Experimental results

composition, source, density [g/cm³]
"Na2B4O7(H2O)10 (borax, monoclinic)", lab-measured, 1.71
"Ca4Mg(AsB6O11(OH)6)2(H2O)14 (P21/c, teruggite, calculated from cell)", lab-measured, 2.19
"GaP (F-43m, zinc blende, from X-ray data)", lab-measured, 4.15
"LiPO3 (powder, 293 K)", lab-measured, 2.55
"Ca6Al2(SO4)3(OH)12(H2O)24 (P63, ettringite)", lab-measured, 1.77
SnI4(TeS7)(S8)2, lab-measured, 2.97
"CeVO4 (I41/amd, wakefieldite, zircon type, calculated from X-ray cell, natural mineral with small Pb content)", lab-measured, 4.8
Pu3Si5 (hexagonal), lab-measured, 8.96
Ac (298 K), lab-measured, 10
"Cs5In3As4 (monoclinic, X-ray density)", lab-measured, 5.175
BaAl2Si2O8 (paracelsian), lab-measured, 3.32
MoS2 (288 K), lab-measured, 5.06
"Ag0.93Cu1.07S (cubic (I), 469 K)", lab-measured, 6.283
"Ce (specific gravity 60/60 F, 289 K)", lab-measured, 6.9
"ZnO (hexagonal, 298 K)", lab-measured, 5.6
Gd2O3, lab-measured, 7.6
"AgCuSe (orthorhombic, phase coexisting with Cu2Se in Ag0.4Cu1.6Se crystal, 473 K)", lab-measured, 7.851
MoP, lab-measured, 7.2
"Na2CrO4 (orthorhombic, 298 K)", lab-measured, 2.72
FeAs, lab-measured, 7.8
MgB2O(OH)6 (pinnoite), lab-measured, 2.3
"Y3Fe5O12 (cubic, 298 K)", lab-measured, 5.17
"NiTi (55-Nitinol, near-equiatomic)", lab-measured, 6.45
"Cr3C2 (Pnma, orthorhombic D5_10 type)", lab-measured, 6.7